The band gap of zinc disulfide (ZnS2) is 2.7 eV.

The band gap of Sr2ZnSn2OS6 is about 3.52 eV.

Copper zinc silicon selenide (Cu2ZnSiSe4) has a band gap of approximately 2.2 eV.

With a band gap of about 7.0 eV, zinc difluoride (ZnF2) is an insulator.